Experimental results

When UGaNi (P-62m, Fe2P type, 298 K) is measured, the unit cell is a = 6.733 Å.
Researchers measured Cu2MgIn0.1Sn0.9Se4 (tetragonal) and found that its unit cell is a = 5.705 Å, c = 11.399 Å.
Researchers measured GdC2 and found that its unit cell is a = 3.722 Å, c = 6.295 Å.
Researchers measured Rh3Nb (Pm-3m, L1_2) and found that its unit cell is a = 3.865 Å.
When Fe2(SO4)3(H2O)7 (kornelite) is measured, the unit cell is a = 14.3 Å, b = 20.12 Å, c = 5.425 Å.
Researchers measured YbH2 (PbCl2 type) and found that its unit cell is a = 5.905 Å, b = 3.561 Å, c = 6.79 Å.
When VC (fcc) is measured, the unit cell is a = 4.154 Å.
When Cu2HgSiS4 (wurtz-stannite, 300 K) is measured, the unit cell is a = 7.592 Å, b = 6.484 Å, c = 6.269 Å.
Researchers measured NH4UF6 and found that its unit cell is a = 8.03 Å, b = 11.89 Å, c = 5.83 Å.
When PrCoGa4 (YNiAl4 type) is measured, the unit cell is a = 4.156 Å, b = 15.862 Å, c = 6.504 Å.
When La (P63/mmc, hcp, 298 K) is measured, the unit cell is a = 3.75 Å.
Researchers measured Mn7Si7O21 (pyroxmangite, P-1 cell setting) and found that its unit cell is a = 6.721 Å, b = 7.603 Å, c = 17.455 Å.
When LaCu2In (Fm-3m, MnCu2Al type) is measured, the unit cell is a = 6.845 Å.
Researchers measured BiFe3(PO4)2(OH)6 (R-3m, zairite) and found that its unit cell is a = 7.015 Å, c = 16.365 Å.
Researchers measured Ti2InC (211 MAX phase) and found that its unit cell is a = 3.13 Å, c = 14.06 Å.
Researchers measured Pd5In2P2 (β, tetragonal) and found that its unit cell is a = 11.56 Å, c = 8.578 Å.
When Li3Sb (P63/mmc, D0_18) is measured, the unit cell is a = 4.708 Å, c = 8.326 Å.
When O2 (Pa-3, cubic, 48 K) is measured, the unit cell is a = 6.84 Å.
When SrBi2Ta1.9W0.1O9 (ceramic, sintered at 1200 C) is measured, the unit cell is a = 5.527 Å, b = 5.52 Å, c = 25.058 Å.
Researchers measured K2HgFe(NO2)6 (J2_1 or related cubic structure) and found that its unit cell is a = 10.24 Å.
When Cs2LiTmCl6 (Fm-3m, elpasolite (cubic K2NaAlF6 type)) is measured, the unit cell is a = 10.439 Å.
When LaS2 (orthorhombic) is measured, the unit cell is a = 8.131 Å.
When TiC (face-centred cubic) is measured, the unit cell is a = 4.311 Å.
Researchers measured Ca6Hf19O44 (R-3c, powder) and found that its unit cell is a = 18.244 Å, c = 17.613 Å.
Researchers measured SiO2 (fibrous, orthorhombic) and found that its unit cell is a = 4.72 Å, b = 5.16 Å, c = 8.36 Å.
Researchers measured CaSO4(H2O)2 (gypsum, I2/a cell) and found that its unit cell is b = 15.187 Å.
When CePO4(H2O)0.5 (P6222, hexagonal) is measured, the unit cell is a = 7.055 Å, c = 6.439 Å.
Researchers measured MnSn(OH)6 (P42/n, tetrawickmanite) and found that its unit cell is a = 7.787 Å, c = 7.797 Å.
When LiZrS2 (R-3m, powder, Ia (α-NaFeO2 type)) is measured, the unit cell is a = 3.603 Å, c = 18.75 Å.
When Hg2GeSe4 (tetragonal, low-temperature modification) is measured, the unit cell is a = 5.67 Å.
Researchers measured Pu (β, phase stable above 125 C) and found that its unit cell is a = 9.284 Å, b = 10.463 Å, c = 7.859 Å.
When Zn2Zr (Fd-3m, C15 Cu2Mg type) is measured, the unit cell is a = 7.396 Å.